Experimental results

composition, source, static permittivity
"CaTi0.6Al0.2Ta0.2O3 (ceramic, microwave frequency)", experimental, 52
"Ba4.2233Sm9.2511Ti17.8Al0.2O54 (ceramic, at microwave frequency)", experimental, 78
"Ba8Ta6Ni0.25Mg0.75O24 (ceramic, microwave frequency)", experimental, 24
"(Bi1.5Zn0.5)(Zn0.5Nb1.5)O7 (film, cubic pyrochlore, approximate, sol-gel film fired at 750 C)", experimental, 150